| Material | Gap (eV) |
|---|---|
| BiRu | 0 |
| Cs2BiAgBr6 | 2.19 |